Table 7. Band gap of some solids
Material	$E_g$ (eV)
niobium germanium carbide	0
Nb₃Bi	0